Laboratory data

Fe | experimental | elastic constant C12 138 GPa
SiO2 (α-quartz, constant electric field) | experimental | elastic constant C12 7 GPa
SiO2 (amorphous, fused silica, derived from c11 and c44 by isotropy) | experimental | elastic constant C12 15 GPa
Mo (adiabatic, 500 K) | experimental | elastic constant C12 168 GPa
Au (cubic, 298 K) | experimental | elastic constant C12 157 GPa
Cr | experimental | elastic constant C12 66 GPa
Mg (hexagonal, 298 K) | experimental | elastic constant C12 26 GPa
SrSO4 (celestite, 298 K) | experimental | elastic constant C12 77 GPa